Values from experiment

formula, source, Curie temperature [K]
"Co0.2Zn0.8Fe2O4 (Fd-3m, spinel)", lab-measured, 298
Er0.50Ho0.50, lab-measured, 33